Laboratory data

composition	static permittivity (experimental)
SiO2 (amorphous, vitreous, at 1 MHz)	3.8
BaNd2Ti4O12 (ceramic, tungsten bronze type, microwave, about 5 GHz)	84
BeO (P63mc, wurtzite)	7.3
Li2SO4(H2O) (along b)	10.3
Al0.91Sc0.09N (film, c-axis oriented sputtered film, along c, 298 K)	12.37
H2 (solid, normal hydrogen, solid at melting point, 13.947 K)	1.287
ZrSiO4 (I41/amd, zircon, along c)	12.6
Ti0.77Cu0.0767Nb0.1533O2 (ceramic, microwave, 2 wt% B2O3 sintering aid)	95.7
KH2PO4 (tetragonal, free (constant stress), in the basal plane)	44.5
SiO2 (amorphous, fused silica, 293 K)	4
SrCO3 (at 200 kHz, 298 K)	8.85
Al2.1O3 (film, at 1 MHz, RF sputtered film deposited at 300 C)	9.96
Mg6Si4O10(OH)8 (serpentine, microwave or radio frequency)	6.1
GaAs (cubic, -43m)	13.2
CaZr0.96Ti0.04O3 (ceramic, at 5 GHz, 293 K)	31.5
BaTiO3	1600
SiC (P63mc, 4H, along c, 298 K)	10.32
PtSb2	30
CdTe (298 K)	10.9
ZnO (P63mc, wurtzite, approximate value)	8.1
CuO (298 K)	18.1
Sr4AlNbO8 (ceramic, microwave frequency)	22
Pb0.988(Ti0.48Zr0.52)0.976Nb0.024O3 (ceramic, poled, perpendicular to poling axis, constant strain (clamped))	916
KB5O8(H2O)4 (orthorhombic, eps11, clamped, along a)	5.5